Values from experiment

[experimental] HfSi2: Seebeck coefficient = 30 μV/K
[experimental] Gd (100 K): Seebeck coefficient = -4.6 μV/K
[experimental] Co3B (290 K): Seebeck coefficient = -40 μV/K
[experimental] Zn: Seebeck coefficient = 2.9 μV/K
[experimental] Co (older Pb reference scale, 300 K): Seebeck coefficient = -31 μV/K
[experimental] CuAgSe (polycrystal, β, tetragonal, hot-pressed nanoplatelets, n-type, 300 K): Seebeck coefficient = -50 μV/K
[experimental] TiS2 (3.7e+20 carriers per cm³, n-type, pristine): Seebeck coefficient = -166 μV/K
[experimental] Li (Im-3m, bcc, 273 K): Seebeck coefficient = 10 μV/K
[experimental] Cd3(As0.3P0.7)2 (1.3e+18 carriers per cm³, n-type, zero magnetic field, 300 K): Seebeck coefficient = -84 μV/K
[experimental] Nb (polycrystal, 500 K): Seebeck coefficient = -1.5 μV/K
[experimental] Hf2Si (I4/mcm, C16, 303 K): Seebeck coefficient = 35 μV/K
[experimental] Ag6.5Sb6.5Ge37Te50 (1.5e+21 carriers per cm³, cubic, p-type, carrier density at 300 K, 720 K): Seebeck coefficient = 200 μV/K
[experimental] Cr2B: Seebeck coefficient = -6.9 μV/K
[experimental] W: Seebeck coefficient = 2.5 μV/K
[experimental] YbB66 (1.2e+16 carriers per cm³, 300 K): Seebeck coefficient = 270 μV/K
[experimental] Ta (older Pb reference scale, 273 K): Seebeck coefficient = -2.2 μV/K